Measurements on NaPO3(H2O)2 (at 589 nm, triclinic, mean refractive index) yield a refractive index of 1.4.